{"formula": "Au (73 K)", "source": "experimental", "thermal conductivity [W/(m K)]": 356}
{"formula": "Yb (400 K)", "source": "experimental", "thermal conductivity [W/(m K)]": 34.5}
{"formula": "Ga2O3 (β, along [010])", "source": "experimental", "thermal conductivity [W/(m K)]": 29}
{"formula": "Ti (P63/mmc, α (hcp), 300 K)", "source": "experimental", "thermal conductivity [W/(m K)]": 22}
{"formula": "KH2PO4 (tetragonal, along a)", "source": "experimental", "thermal conductivity [W/(m K)]": 1.4}
{"formula": "BeO (ceramic, 298 to 373 K)", "source": "experimental", "thermal conductivity [W/(m K)]": 250}
{"formula": "Al2O3 (sapphire, 298 K)", "source": "experimental", "thermal conductivity [W/(m K)]": 34}
{"formula": "Mg0.78Fe0.22SiO3 (polycrystal, bronzite, average over crystal orientations, 298 K)", "source": "experimental", "thermal conductivity [W/(m K)]": 4.16}
{"formula": "BeAl2O4 (Pnma, chrysoberyl, alexandrite host)", "source": "experimental", "thermal conductivity [W/(m K)]": 28}
{"formula": "NH4Cl (polycrystal, solid, pressed at 8000 atm, 83 K)", "source": "experimental", "thermal conductivity [W/(m K)]": 10.9}
{"formula": "LaFe3CoSb12 (filled skutterudite, 298 K)", "source": "experimental", "thermal conductivity [W/(m K)]": 1.6}
{"formula": "BeO (ceramic, substrate ceramic)", "source": "experimental", "thermal conductivity [W/(m K)]": 240}
{"formula": "Fe0.592Ni0.408 (293 K)", "source": "experimental", "thermal conductivity [W/(m K)]": 13.4}
{"formula": "Al2O3", "source": "experimental", "thermal conductivity [W/(m K)]": 27.21}
{"formula": "NaF (polycrystal, pressed at 8000 atm, 273 K)", "source": "experimental", "thermal conductivity [W/(m K)]": 10.5}
{"formula": "ThO2 (ceramic, 3-7% porosity, 1273 K)", "source": "experimental", "thermal conductivity [W/(m K)]": 2.9}
{"formula": "TiHfInC (211 MAX phase, 298 K)", "source": "experimental", "thermal conductivity [W/(m K)]": 20}
{"formula": "W (highest-purity specimen, 600 K)", "source": "experimental", "thermal conductivity [W/(m K)]": 140}
{"formula": "ThO2 (Fm-3m, fluorite, 1273 K)", "source": "experimental", "thermal conductivity [W/(m K)]": 2.5}
{"formula": "Al2O3 (sapphire, 800 K)", "source": "experimental", "thermal conductivity [W/(m K)]": 13}
{"formula": "Tl2GeTe5 (total, approximate)", "source": "experimental", "thermal conductivity [W/(m K)]": 0.5}
{"formula": "BeO (ceramic, 99.5% purity, 300 K)", "source": "experimental", "thermal conductivity [W/(m K)]": 250}
{"formula": "Zn (273 to 373 K)", "source": "experimental", "thermal conductivity [W/(m K)]": 126}
{"formula": "ZnO (hexagonal, mean over crystal axes, 80 K)", "source": "experimental", "thermal conductivity [W/(m K)]": 260}
{"formula": "W (polycrystal, 273.2 K)", "source": "experimental", "thermal conductivity [W/(m K)]": 176}
{"formula": "Al6Si2O13 (ceramic, mullite, 298 K)", "source": "experimental", "thermal conductivity [W/(m K)]": 6.7}
{"formula": "I", "source": "experimental", "thermal conductivity [W/(m K)]": 0.43}
{"formula": "S (rhombic, 293 K)", "source": "experimental", "thermal conductivity [W/(m K)]": 0.272}
{"formula": "BeO (ceramic, 99% pure)", "source": "experimental", "thermal conductivity [W/(m K)]": 260}
{"formula": "Mg2SiO4 (at theoretical density, 1673 K)", "source": "experimental", "thermal conductivity [W/(m K)]": 2.31}
{"formula": "Al (293 to 373 K)", "source": "experimental", "thermal conductivity [W/(m K)]": 238.6}
{"formula": "Al2O3 (refractory material, 373.2 K)", "source": "experimental", "thermal conductivity [W/(m K)]": 28}